Na2HAsO4(H2O)7 (at 589 nm, middle principal value, 298 K) | measured | refractive index 1.466
CuSO4(H2O)5 (P-1, at 589 nm, chalcanthite, greatest principal value) | measured | refractive index 1.5443